Laboratory data

- Al6Si2O13 (mullite, incongruent, to corundum and liquid): melting point (measured) 1810 °C
- Sb: melting point (measured) 629.4 °C
- KI: melting point (measured) 685 °C
- ZrB2: melting point (measured) 3200 °C
- La2Te3: melting point (measured) 1485 °C
- Na2Si2O5 (congruent): melting point (measured) 867 °C
- Ba(OH)2(H2O)8: melting point (measured) 72 °C
- Cs3ZrF7: melting point (measured) 760 °C
- As2S3 (P21/c, orpiment): melting point (measured) 310 °C
- TeCl2Br2: melting point (measured) 292 °C
- FeCl3: melting point (measured) 307.6 °C
- KF: melting point (measured) 852 °C
- LiRbBr2 (incongruent): melting point (measured) 306 °C
- P (violet): melting point (measured) 590 °C
- Li4SiS4 (incongruent): melting point (measured) 710 °C
- CsCl (Fm-3m, β, NaCl type): melting point (measured) 646 °C